Experiments find that NH4F (P63mc, wurtzite (B4), 298 K) has a formation enthalpy of -464 kJ/mol. Experiments find that CaMgSiO4 (monticellite, 298 K) has a formation enthalpy of -2253.1 kJ/mol. Experiments find that KIO4 (298 K) has a formation enthalpy of -460.7 kJ/mol. Experiments find that Fe3Al2Si3O12 (Ia-3d, almandine, 298 K) has a formation enthalpy of -5264.7 kJ/mol. Experiments find that CuZn3 (298 K) has a formation enthalpy of -30.1 kJ/mol. Experiment gives BaZrO3 (cubic, 298 K) a formation enthalpy of -1769 kJ/mol. Experiment gives FeAl2O4 a formation enthalpy of -1966 kJ/mol. Experiment gives Cu2O a formation enthalpy of -166.5 kJ/mol.